[experimental] KNbO3 (cubic, LO3 mode, 710 K): highest zone-centre phonon = 826 cm⁻¹
[experimental] Al2O3 (R-3c, corundum, Eu, LO): highest zone-centre phonon = 900 cm⁻¹
[experimental] Fe2.14Ti0.86O4 (titanomagnetite, A1g Raman mode, Lorentzian fit): highest zone-centre phonon = 654.3 cm⁻¹
[experimental] ZnCo2O4 (Fd-3m, film, spinel, A1g, highest Raman mode, cation-disordered electrodeposited film): highest zone-centre phonon = 686.31 cm⁻¹